| compound | linear thermal expansion coefficient [10⁻⁶/K], measured |
|---|---|
| Nb (800 K) | 8.09 |
| SiC (ceramic, approximate) | 4.3 |
| Sn (white, along a, 400 K) | 19 |
| Sr(PO3)2 (amorphous, glass, below glass transition, heated at 5 K/min) | 13 |
| Ba8Si46 (Pm-3n, type I clathrate, 298 K) | 12 |
| ZrC (NaCl type, 283 to 773 K) | 6.6 |
| ZnO (P63mc, wurtzite, along c, 298 K) | 3.017 |
| Tb (297 K) | 10.3 |
| BN (cubic, 298 K) | 1.15 |
| SiO2 (amorphous, fused quartz glass, 373 to 773 K) | 0.58 |
| Al2O3 (R-3c, sapphire, along c) | 8.8 |
| Ni (Fm-3m, fcc, 298 to 873 K) | 15.5 |
| CaAl12O19 (ceramic, dense sintered aggregate, about 90% CaAl12O19 with minor corundum, 293 to 1273 K) | 8 |
| LaFe4As12 (Im-3, skutterudite, 160 to 250 K) | 9.25 |
| Ge0.1Se0.9 (amorphous) | 37.1 |
| Tl | 31 |
| SiC | 2.4 |
| ZrB2 | 5.7 |
| Mg (293 K) | 25 |
| MgO (ceramic, 298 to 1773 K) | 16 |
| Mg (P63/mmc, hcp, along c, 323 to 473 K) | 29.3 |
| Cd (P63/mmc, hcp, 293 K) | 31.3 |
| CuInTe2 (I-42d, chalcopyrite) | 8.6 |
| Ag (at 273 or 293 K) | 19 |